Al2O3 (α) by measurement -> Young's modulus 400 GPa
TiN (film, pulsed plasma coating on cemented carbide) by measurement -> Young's modulus 450 GPa